Values from experiment

formula & method & isomer shift [mm/s] \\
\hline
YBa2Cu3O7 (relative to Fe metal at 300 K; dilute Fe dopant, site A (Cu1 chain), oxygen content 7-δ, for Fe) & experiment & 0.05 \\
Cu0.98Ni0.02 (61Ni, relative to 15% Cr/Ni alloy, for Ni, 80 K) & experiment & -0.03 \\